compound & method & zone-centre TO phonon [cm⁻¹] \\
\hline
InP (298 K) & experiment & 308 \\
KI (Fm-3m, NaCl type) & experiment & 101 \\
C (Fd-3m, diamond, first-order Raman line, corrected peak position) & experiment & 1330 \\
Si (substrate under diamond film, approximate) & experiment & 520 \\
ZnS (P63mc, wurtzite, 298 K) & experiment & 274 \\
KBr (Fm-3m, NaCl structure, 90 K) & experiment & 120 \\
Al0.44Ga0.56As (AlAs-like mode) & experiment & 360 \\
KCl & experiment & 141 \\